Laboratory data

As measured, BaTiO3 (ceramic, tetragonal perovskite, poled, free (constant stress), perpendicular to poling axis) is found to have a static permittivity of 1450.
As measured, Pb(Zn0.3333Nb0.6667)0.2(Zr0.5Ti0.5)0.8O3 (ceramic, poled, at 1 kHz) is found to have a static permittivity of 2220.
BaTiO3 (poled, hydrothermally synthesized) was studied experimentally, and its static permittivity equals 5000.
As measured, K0.5Na0.5NbO3 (at 100 kHz, along [001], 298 K) is found to have a static permittivity of 240.